composition	bond length (measured) [Å]
TbFeO3 (Pnma, powder, orthorhombic perovskite, Pbnm setting, shortest Fe-O, to O(1), for Fe-O)	2
YBa2Cu4O8 (Cmmm, Y-124, Ba-O3 bond, two equal, for Ba-O)	2.9
P (black (A17), within the layers, for P-P)	2.2
AgBr (Fm-3m, rock-salt, for Ag-Br)	2.9
HgSe (F-43m, zincblende, for Hg-Se)	2.6
Li2O (antifluorite, for Li-O)	2
KHF2 (F-F distance across the F-H-F hydrogen bond, for F-F)	2.3
CaTiSiO5 (titanite, 2 shortest of 6 bonds, for Ti-O)	1.9
S (S10, mean over molecule, for S-S, 163 K)	2.1
KBr (for K-Br, 673 K)	3.3
Gd2Ti2O7 (Fd-3m, pyrochlore, for Ti-O)	2
Si (at the melting point, for Si-Si, 1683 K)	2.4
DyAlSi (I41/amd, powder, α-ThSi2 type, Al and Si randomly share one site, for Al-Si)	2.4
ZrSiO4 (I41/amd, zircon, shorter 4 of 8 bonds, for Zr-O)	2.1